Reported measurements

formula	unit cell (experimental)
Li3Na3P6O18(H2O)12 (R-3c)	a = 10.474 Å, c = 41.68 Å
Pd2Si (P-62m, Fe2P type (C22), Si-rich limit)	a = 6.528 Å, c = 3.437 Å